Band gap
- Nb21S8: 0 eV
- AsI3(S8)3: 2.31 eV